According to lab measurements, Pu2S3 (in vacuum) has a melting point of 1725 °C.
In the laboratory, LaCl3 shows a melting point of 859 °C.